The conduction band of Na₆Pb₃(PS₄)₄ lies about 2.7 eV above its valence band.

What is the band gap of GeS? It is approximately 1.65 eV.